CuBr (F-43m) | experimental | hole mass 1.4 m_e
PtSb2 | experimental | hole mass 0.2 m_e
Mn15Si26 (along [100], 600 K) | experimental | hole mass 11 m_e
GaAs (heavy holes) | experimental | hole mass 0.48 m_e
Pb0.25Sn0.75Te (6.5e+20 carriers per cm³, electric susceptibility mass, p-type, 77 K) | experimental | hole mass 0.316 m_e
In0.53Ga0.47As (F-43m, zinc blende, heavy hole, along [001]) | experimental | hole mass 0.465 m_e
GaN (hexagonal, density-of-states, average of published reports) | experimental | hole mass 1.25 m_e
InP (heavy holes, 298 K) | experimental | hole mass 0.65 m_e
GaP (density-of-states) | experimental | hole mass 0.6 m_e
PbS (longitudinal) | experimental | hole mass 0.105 m_e
CdTe (F-43m, zincblende, light holes) | experimental | hole mass 0.12 m_e
Si | experimental | hole mass 0.39 m_e
Cd0.20Hg0.80Te | experimental | hole mass 0.45 m_e
ZnSe (cubic (Td), heavy holes) | experimental | hole mass 0.8 m_e
InSb (zincblende, heavy holes) | experimental | hole mass 0.34 m_e
GaSb (F-43m, sphalerite, large uncertainty, 0.13, heavy holes) | experimental | hole mass 0.28 m_e
PbTe (fcc, longitudinal) | experimental | hole mass 0.381 m_e
SnSe (Pnma, orthorhombic, density-of-states) | experimental | hole mass 0.15 m_e
Ge (p-type, cyclotron mass from fit to angular dependence, heavy holes, 4 K) | experimental | hole mass 0.3 m_e
InAs (F-43m, zincblende, 300 K) | experimental | hole mass 0.5 m_e
CuCl (heavy holes) | experimental | hole mass 2.4 m_e
GaSb (along [100], heavy holes) | experimental | hole mass 0.29 m_e
InSb (4 K) | experimental | hole mass 0.4 m_e
C (Fd-3m, diamond, effective mass from Hall data, natural p-type) | experimental | hole mass 1.1 m_e
GaN (300 K) | experimental | hole mass 0.6 m_e
GaP (weighted average) | experimental | hole mass 0.6 m_e
InSb (cyclotron mass, p-type, along [111], 10 to 65 K) | experimental | hole mass 0.45 m_e
Si (300 K) | experimental | hole mass 0.38 m_e
HgTe (F-43m, zincblende, 300 K) | experimental | hole mass 0.6 m_e
SiC (P63mc, α, hexagonal, polytype uncertain) | experimental | hole mass 1.2 m_e
GaSb (F-43m, zincblende, heavy holes) | experimental | hole mass 0.3 m_e
Pb0.97Na0.03Se (conductivity mass, heavily Na-doped p-type PbSe, nominal composition, 298 K) | experimental | hole mass 0.5 m_e